Reported measurements

formula & method & refractive index \\
\hline
GaP (at 630 nm, average of ten prisms, undoped to 1e18 cm-3 doped, 297.65 K) & experiment & 3.3 \\
Be2(OH)BO3 (at 589 nm, hambergite, mean refractive index) & experiment & 1.6 \\
NH4VO3 (Pbcm, at 589 nm, middle principal value) & experiment & 1.9 \\
K2S2O6 (at 694.3 nm, trigonal, in the basal plane) & experiment & 1.5 \\
BN & experiment & 2.1 \\
Ba5(PO4)3F (at 589 nm, hexagonal, in the basal plane) & experiment & 1.7 \\
Fe2SiO4 (at 589 nm, fayalite, mean of principal indices) & experiment & 1.9 \\
LiNbO3 (R3c, at 633 nm, lithium niobate type, along c) & experiment & 2.2 \\